Reported measurements

CaSO4(H2O)0.5 (at 589 nm, β-hemihydrate, varies with preparation, least principal value) | lab-measured | refractive index 1.6
(NH4)2Zn(SO4)2(H2O)6 (at 656 nm, least principal value) | lab-measured | refractive index 1.5
ZnO (at 2000 nm, along c) | lab-measured | refractive index 1.9
CuGaS2 (I-42d, at 550 nm, in the basal plane) | lab-measured | refractive index 2.8
Zr (at 632.8 nm) | lab-measured | refractive index 2.2
Gd2(MoO4)3 (at 457.9 nm, orthorhombic, greatest principal value) | lab-measured | refractive index 1.9
YAl3(BO3)4 (R32, at 1064 nm, in the basal plane) | lab-measured | refractive index 1.8
ZnS (at 546 nm) | lab-measured | refractive index 2.4
CaAl2Si2O8 (at 589 nm, svyatoslavite, middle principal value) | lab-measured | refractive index 1.6
KB5O8(H2O)4 (at 650 nm, greatest principal value) | lab-measured | refractive index 1.5
Ca6Si6O17(OH)2 (at 589 nm, xonotlite, single listed index) | lab-measured | refractive index 1.6
CaMg(CO3)2 (at 589 nm, dolomite, mean over polarisations) | lab-measured | refractive index 1.6
SiO2 (amorphous, at 656 nm, fused silica, Corning 7957) | lab-measured | refractive index 1.5
H3BO3 (at 589 nm, triclinic, middle principal value, 298 K) | lab-measured | refractive index 1.5
Na2Si2O5 (at 589 nm, least principal value) | lab-measured | refractive index 1.5
MgSnCl6(H2O)6 (at 589 nm, middle principal value) | lab-measured | refractive index 1.6
TlCl (at 10000 nm) | lab-measured | refractive index 2.2
S (at 589 nm, orthorhombic sulfur, least principal value) | lab-measured | refractive index 2
Na2CO3 (C2/m, at 589 nm, natrite, middle principal value) | lab-measured | refractive index 1.5
Fe(SO4)(OH)(H2O)2 (at 589 nm, butlerite, natural, Argentina, greatest principal value) | lab-measured | refractive index 1.7
Mg3La2(NO3)12(H2O)24 (at 589 nm, along c) | lab-measured | refractive index 1.5
Ge (at 10270 nm, 275 K) | lab-measured | refractive index 4
LaNbO4 (at 589 nm, middle principal value) | lab-measured | refractive index 2.1
Ca2NaMn2(VO4)3 (Ia-3d, at 589 nm, palenzonaite, garnet type, natural mineral, minor As and Si substitution) | lab-measured | refractive index 2
RbTiOPO4 (at 404.7 nm, least principal value, 298 K) | lab-measured | refractive index 1.9
CaSiO3 (at 589 nm, pseudowollastonite, in the basal plane) | lab-measured | refractive index 1.6
NaCl (Fm-3m, at 2000 nm, rock salt) | lab-measured | refractive index 1.5
Mg9(SiO4)4F2 (P21/c, at 589 nm, clinohumite, middle principal value) | lab-measured | refractive index 1.6
BaFe3(AsO4)2(OH)5 (R-3m, at 589 nm, dussertite, in the basal plane) | lab-measured | refractive index 1.9
Ca2Mn3Si3O12(OH) (Cmcm, at 589 nm, orientite, least principal value) | lab-measured | refractive index 1.8
InP (at 436 nm) | lab-measured | refractive index 4.2
ZnO (at 589 nm) | lab-measured | refractive index 2